Measured properties

- KFeF3: Néel temperature (experimental) 110 K
- MnIn0.4Cr1.6S4 (Fd-3m, spinel): Néel temperature (experimental) 18 K
- La0.92Ca0.08MnO3 (A-type antiferromagnetic): Néel temperature (experimental) 122 K
- MnSi (helical order, period 180 A): Néel temperature (experimental) 29.5 K
- CsMnF3: Néel temperature (experimental) 52.328 K
- NaMnO2 (C2/m, monoclinic, distorted α-NaFeO2 type, with structural transition to triclinic): Néel temperature (experimental) 45 K
- YBa2Cu3O6.2 (upper transition, ordering of Cu(2) plane sites): Néel temperature (experimental) 400 K
- RbFeF4 (α): Néel temperature (experimental) 133 K
- CuF2 (P21/c, distorted rutile, spin-canted 2D antiferromagnetic state): Néel temperature (experimental) 70 K
- CoI2: Néel temperature (experimental) 12 K
- ZnCr2O4 (spinel): Néel temperature (experimental) 12.5 K
- K2NiF4 (tetragonal): Néel temperature (experimental) 97 K